Experimental results

In the laboratory, GaAs (film, VPE layer during growth, for Cr, 1028 K) shows a diffusion coefficient of 3e-13 cm²/s.